## Co (electrolytic, <0.01% impurities, 273.15 K)
Lab-measured results
heat capacity: 24.2 J/(mol K)

## Mg (298 K)
Lab-measured results
heat capacity: 24.39 J/(mol K)

## W (298 K)
Lab-measured results
heat capacity: 23.9 J/(mol K)

## TaB2 (hexagonal)
Lab-measured results
heat capacity: 50.7 J/(mol K)

## MnB (Pnma, orthorhombic, 298.15 K)
Lab-measured results
heat capacity: 35.8 J/(mol K)

## KAl3Si3O10(OH)2 (muscovite (ordered), 298 K)
Lab-measured results
heat capacity: 325.99 J/(mol K)

## ZnSe (polycrystal, CVD)
Lab-measured results
heat capacity: 49 J/(mol K)

## CaF2 (Fm-3m, fluorite, 298 K)
Lab-measured results
heat capacity: 67.03 J/(mol K)

## SiO2 (amorphous, 298 K)
Lab-measured results
heat capacity: 43.5 J/(mol K)

## Tl (close-packed hexagonal, 293 K)
Lab-measured results
heat capacity: 26.5 J/(mol K)

## NaI (1858 data)
Lab-measured results
heat capacity: 54.4 J/(mol K)

## Pb3(PO4)2 (298.15 K)
Lab-measured results
heat capacity: 256 J/(mol K)

## V (bcc)
Lab-measured results
heat capacity: 25.7 J/(mol K)

## Mg3Si4O10(OH)2 (talc, 298 K)
Lab-measured results
heat capacity: 321.8 J/(mol K)

## Sc (P63/mmc, α, 298 K)
Lab-measured results
heat capacity: 25.52 J/(mol K)

## Si (mean over 0 to 100 C, 273 to 373 K)
Lab-measured results
heat capacity: 20.8 J/(mol K)

## FeCo2O4 (298 K)
Lab-measured results
heat capacity: 150 J/(mol K)

## Pt (mean over 32-212 F, 273 to 373 K)
Lab-measured results
heat capacity: 26.1 J/(mol K)

## LiYF4 (I41/a)
Lab-measured results
heat capacity: 136 J/(mol K)

## W (Im-3m, bcc, 273 K)
Lab-measured results
heat capacity: 23.9 J/(mol K)

## Lu (298.15 K)
Lab-measured results
heat capacity: 26.78 J/(mol K)

## MnO (manganosite, 300 K)
Lab-measured results
heat capacity: 43 J/(mol K)

## TiO2 (I41/amd, anatase, 298 K)
Lab-measured results
heat capacity: 55.31 J/(mol K)

## Hg2Cl2 (calomel, 298 K)
Lab-measured results
heat capacity: 101.6 J/(mol K)

## CrCl2 (298 K)
Lab-measured results
heat capacity: 70.33 J/(mol K)

## SiC (ceramic, α, 298 K)
Lab-measured results
heat capacity: 25.2 J/(mol K)

## Na5P3O10
Lab-measured results
heat capacity: 327.02 J/(mol K)

## UO2(NO3)2(H2O)2 (298.15 K)
Lab-measured results
heat capacity: 278 J/(mol K)

## ZnS (α)
Lab-measured results
heat capacity: 46.02 J/(mol K)

## NH4CN (298 K)
Lab-measured results
heat capacity: 134 J/(mol K)

## Ta (Im-3m, bcc, 298 K)
Lab-measured results
heat capacity: 25.46 J/(mol K)

## Se (red, mean over 0-100 C, 273 to 373 K)
Lab-measured results
heat capacity: 26.1 J/(mol K)